Laboratory data

Rb | experimental | Young's modulus 2.4 GPa
Re (293 K) | experimental | Young's modulus 459.9 GPa
ZnS (ceramic, hot pressed, 298 K) | experimental | Young's modulus 96.5 GPa
Ti6.3Zr6.3Nb6.3Ta (polycrystal, as-cast, arc-melted) | experimental | Young's modulus 75 GPa
SiO2 (quartz, 298 K) | experimental | Young's modulus 101 GPa
Al2O3 (ceramic, 99.9% purity, 293 K) | experimental | Young's modulus 386 GPa
Al2O3 (ceramic, pressureless sintered, density 3.98 g/cm3) | experimental | Young's modulus 390 GPa
SiC (ceramic, pressureless sintered, <1% foreign phase) | experimental | Young's modulus 390 GPa
La | experimental | Young's modulus 37.9 GPa
Ni | experimental | Young's modulus 209 GPa
Fe (polycrystal, α) | experimental | Young's modulus 209.86 GPa
UO2 (298 K) | experimental | Young's modulus 186 GPa
C (film, diamond, polycrystalline diamond coating, typical value) | experimental | Young's modulus 1000 GPa
Pd77.5Cu6Si16.5 (amorphous, as-spun ribbon, before annealing) | experimental | Young's modulus 92.8 GPa
Co2Si | experimental | Young's modulus 150 GPa
Al2O3 (ceramic) | experimental | Young's modulus 358 GPa